| formula | thermal conductivity [W/(m K)], measured |
|---|---|
| Pb3Bi2S6 (total, n-type, 720 K) | 0.67 |
| Ti (α (hcp), 300 K) | 21.9 |
| Mg0.167Ni0.167Cu0.167Co0.167Zn0.167Cr0.167O | 1.64 |
| BeO (ceramic, density 2.85 g/cm3, 373 K) | 220 |
| CaO (200 K) | 45 |
| Cu0.581Ni0.419 (composition converted from wt%, 273 K) | 22.2 |
| W (bcc) | 167 |
| TiO2 (polycrystal, 400 K) | 7.01 |
| CrSi2 | 6.28 |
| CuSnCrSe4 (Fd-3m, polycrystal, spinel, hot-pressed, >90% dense, 298 K) | 2 |
| SiO2 (quartz, along a, 298 K) | 6.69 |
| SiO2 (amorphous, quartz glass, 80 K) | 0.52 |
| Mg | 149 |
| Be (500 K) | 140 |
| Al2O3 (ceramic, nominally 99.5% pure, 673 K) | 11.7 |
| Al (fcc, 293 K) | 238 |
| AlN (ceramic, Nd2O3 sintering additive, 298 K) | 181 |
| MgO (ceramic, approximate typical value, dense, fine-grained, 298 K) | 40 |
| Ti2AlC (lattice part, 298 K) | 12.5 |
| SiC (ceramic, 293 K) | 87 |
| Cr (600 K) | 80.5 |
| Al0.99605Mn0.00395 (at solidus, along solidification direction, 933 K) | 233 |
| Si (amorphous, film, LPCVD 520 C, 200 nm thick, 300 K) | 2.2 |
| Ag (99.99% pure, 293 K) | 427 |